compound	Young's modulus (experimental) [GPa]
Be (hexagonal, 298 K)	302
C (graphite, fibre, along scroll axis, in the basal plane)	1020
Al2O3 (ceramic, hot pressed, 99.9% dense)	387
Re (polycrystal, as wrought, 293 K)	461
Al2O3 (ceramic, 99.8% Al2O3, 0.2% MgO, 96% dense, 1273 K)	343
NiTi (austenite)	90
BeO (polycrystal, porosity 3-7%, 293 K)	308.92
ZrC (polycrystal, cubic, polycrystal average from single-crystal data, 293 K)	407